P (yellow (P4)) by measurement -> density 1.82 g/cm³
MnCO3 (rhodochrosite, specific gravity of mineral) by measurement -> density 3.7 g/cm³
Mo (bcc, 293 K) by measurement -> density 10.24 g/cm³
Ba3Cu2Fe24O41 (Z-type, X-ray density) by measurement -> density 5.37 g/cm³